Measured properties

Measurements on AlB2 (theoretical density) yield a density of 3.17 g/cm³.